Experimental results

As measured, Si (approximate, neglects concentration effects, for As) is found to have a diffusion prefactor D0 of 17.7 cm²/s.